Values from experiment

- CaAl12O19 (at 589 nm, least principal value): refractive index (experimental) 1.75
- ZnSe (at 2000 nm): refractive index (experimental) 2.4463
- Sb2O3 (at 589 nm, valentinite, along a): refractive index (experimental) 2.35
- CaO (film, at 589 nm): refractive index (experimental) 1.84
- SiO2 (at 589 nm, low quartz (β-quartz in the source's naming), along c): refractive index (experimental) 1.552
- Cs2S2O6 (P321, at 589 nm, trigonal, greatest principal value): refractive index (experimental) 1.5438
- Na4Ca3Al10O20 (at 589 nm, mean index): refractive index (experimental) 1.592
- La2O3 (film, sputtered film, middle of transparent range): refractive index (experimental) 1.76
- K6Gd4(SO4)9(H2O)8 (at 589 nm, greatest principal value): refractive index (experimental) 1.568
- NH4CNS (at 589 nm, middle principal value, 298 K): refractive index (experimental) 1.685
- FeAl2(PO4)2(OH)2(H2O)7 (P-1, at 589 nm, vauxite, greatest principal value): refractive index (experimental) 1.562
- ZnS (at 488 nm, hexagonal, in the basal plane): refractive index (experimental) 2.43
- CaU2Si6O19(H2O)5 (at 589 nm, haiweeite, greatest principal value): refractive index (experimental) 1.578
- AlCl3(H2O)6 (at 589 nm, middle principal value): refractive index (experimental) 1.56
- ZnTe (at 1153 nm, cubic): refractive index (experimental) 2.765
- K2Pb2Si2O7 (at 589 nm, hexagonal, in the basal plane): refractive index (experimental) 1.93
- Na2Ca(SO4)2(H2O)1.5 (P21/m, at 589 nm, antofagastaite, least principal value): refractive index (experimental) 1.489
- ZnS (at 9.993e+07 nm, microwave, at 3 GHz): refractive index (experimental) 2.89
- TiO2 (P42/mnm, rutile, pigment particles): refractive index (experimental) 2.76
- MgO (at 1030 nm): refractive index (experimental) 1.7229
- LiNbO3 (at 1638.21 nm, grown from congruent melt, Li/Nb = 0.946, in the basal plane, 297.5 K): refractive index (experimental) 2.2083
- (NH4)2S2O8 (at 589 nm, monoclinic, anisotropic crystal): refractive index (experimental) 1.5016
- Be2(PO4)(OH)(H2O)4 (at 589 nm, moraesite, greatest principal value): refractive index (experimental) 1.49
- MgCr2O4 (at 589 nm, magnesiochromite, synthetic end member): refractive index (experimental) 1.9